Values from experiment

When Th7S12 (P63/m, Th7S12 type, S/Th = 1.71) is measured, the density is 7.85 g/cm³.

Researchers measured U12O35 (orthorhombic) and found that its density is 7.72 g/cm³.

When BaSr0.5U0.5O3 (perovskite, from unit-cell volume) is measured, the density is 6.693 g/cm³.

Researchers measured Pb3Sn4FeSb2S14 (cylindrite, calculated from X-ray cell) and found that its density is 5.443 g/cm³.

When SiO2 (quartz (low, trigonal)) is measured, the density is 2.65 g/cm³.

Researchers measured LiMnPO4 (Pnma, lithiophilite, olivine type, calculated from X-ray cell) and found that its density is 3.44 g/cm³.

Researchers measured Po (α, simple cubic) and found that its density is 9.3 g/cm³.

Researchers measured Cs4(UO2)7(WO5)3O3 (P21/c, monoclinic, X-ray density) and found that its density is 6.173 g/cm³.

When Pr (hcp) is measured, the density is 6.78 g/cm³.

When MgSiO3 (enstatite) is measured, the density is 3.175 g/cm³.

Researchers measured UO2.10 (Fm-3m, fluorite) and found that its density is 11.18 g/cm³.

When H2O (ice, approximate) is measured, the density is 0.9 g/cm³.

When HgI2 (P42/nmc, red tetragonal) is measured, the density is 6.36 g/cm³.

Researchers measured Cu2O (cuprite, 299 K) and found that its density is 6.104 g/cm³.

Researchers measured Bi2O3 (bismite) and found that its density is 9 g/cm³.

Researchers measured Pr2O2Se (hexagonal) and found that its density is 6.65 g/cm³.

When In5.00Sn6.13Pb1.87Sb10.12Bi2.88Se35 (monoclinic, X-ray density) is measured, the density is 6.335 g/cm³.

Researchers measured Cr3Si and found that its density is 6.5 g/cm³.

Researchers measured Au (fcc) and found that its density is 19.31 g/cm³.

When Ca2ThSi8O20 (I422, ekanite, calculated from X-ray cell) is measured, the density is 3.36 g/cm³.

Researchers measured Ba3Sn2S7 (monoclinic) and found that its density is 4.21 g/cm³.

When BaTiO3 (tetragonal perovskite) is measured, the density is 6.02 g/cm³.

When NaVO3 (α, monoclinic, directly measured) is measured, the density is 2.91 g/cm³.

When V3B4 (orthorhombic, theoretical density) is measured, the density is 5.43 g/cm³.

When TlV(SO4)2(H2O)12 (cubic alum, 293 K) is measured, the density is 2.342 g/cm³.

When KH2PO4 is measured, the density is 2.3325 g/cm³.

Researchers measured InPO4 (orthorhombic, 298 K) and found that its density is 4.9 g/cm³.

When TiC (cubic) is measured, the density is 4.938 g/cm³.

Researchers measured RbO2 (calculated from lattice constants) and found that its density is 3.07 g/cm³.

When Ce2Pb(SiSe4)2 (trigonal, calculated from X-ray cell) is measured, the density is 5.54 g/cm³.

Researchers measured Al(OH)3 (P21/c, gibbsite, X-ray density) and found that its density is 2.42 g/cm³.

When Tl2SnAs2S6 (erniggliite, X-ray density) is measured, the density is 5.24 g/cm³.